Experimental results

compound	refractive index (lab-measured)
NH4Cl (solid, visible region)	1.64